By experiment, one obtains for Ta3N5 (tetragonal) a unit cell of a = 10.265 Å, c = 3.898 Å. By experiment, one obtains for TlSCN (orthorhombic) a unit cell of a = 6.782 Å, b = 6.814 Å, c = 7.603 Å.